When Al (at least 99.9% pure, 900 K) is measured, the thermal conductivity is 2.1 W/(cm K).

When CaSnO3 (ceramic, sample density 5.08 g/cm3, water absorption 0.57%, 338.6 K) is measured, the thermal conductivity is 0.033 W/(cm K).

Researchers measured Nb (2000 K) and found that its thermal conductivity is 0.92 W/(cm K).

When Th (298 K) is measured, the thermal conductivity is 0.6 W/(cm K).

Researchers measured ZrO2 (ceramic, 673 K) and found that its thermal conductivity is 0.021 W/(cm K).

Researchers measured Au (wire metallurgy) and found that its thermal conductivity is 3.5 W/(cm K).

Researchers measured Zr (purity at least 99.9%, 1 K) and found that its thermal conductivity is 0.11 W/(cm K).

When PuO2 (Fm-3m, fluorite, 1473 K) is measured, the thermal conductivity is 0.025 W/(cm K).